formula, source, diffusion coefficient [cm²/s]
"Co (polycrystal, paramagnetic range, for V, 1536 K)", experimental, 3.29e-10
"Cu2S (low-temperature chalcocite, for Cu, 346 K)", experimental, 2.8e-10
"Fe (Im-3m, β (paramagnetic bcc), for Fe, 1154 K)", experimental, 2.78e-11
"Si (for Ti, 1058 K)", experimental, 4.3e-11
"Lu (at 90% of melting temperature, for O)", experimental, 2e-05
"Ag0.5Au0.5 (tracer self-diffusion in homogeneous alloy, for Ag, 1273 K)", experimental, 8.2e-09
"Cu0.756Sb0.244 (polycrystal, χ, for Sb, 663 K)", experimental, 3.1e-10
"W (for C, 2673 K)", experimental, 4.5e-06
"Be3Al2Si6O18 (beryl, temperature approximate, for Ar, 673 K)", experimental, 2e-18
"Si (amorphous, approximate, Sb-implanted layer, peak about 6 at.% Sb, during solid-phase epitaxy, for Sb, 848 K)", experimental, 2.5e-15
"SiC (for Ga, 1973 K)", experimental, 6e-15
"Si (for Au, 1680 K)", experimental, 4.8e-07
"Zr (P63/mmc, polycrystal, α, slow component, grains less favourably oriented, for Co, 897.15 K)", experimental, 8.4e-10